The conduction band of Ba4Ge3S9Cl2 lies about 2.91 eV above its valence band.

EuPt4Ge12 is metallic, so its forbidden gap is 0 eV.

Li3Ge3Se6 is a semiconductor whose forbidden gap is approximately 2.08 eV.

Li2Ga2GeS6's forbidden gap is 3.51 eV.

CuY3GeS7 is a semiconductor. Its forbidden gap is 2.12 eV.

The forbidden gap of Tl2GeS3 is approximately 2.3 eV.